formula	Curie temperature (experimental) [K]
La0.5Bi0.5Mn0.67Co0.33O3 (film, epitaxial film on LaAlO3, approximate)	123
La0.7Sr0.25Na0.05Mn0.85Cu0.15O3 (rhombohedral)	274
RuSr2GdCu2O8 (Ru1212, ferromagnetism in RuO2 layers, nominal oxygen content)	135
Rb2AgF4 (layered perovskite)	17.5
Y3Fe62B14 (metastable cubic phase)	510
Dy0.8Er0.2Al2 (in a field of 19 kOe)	61
Co (approximate)	1390
NiFe2O4	865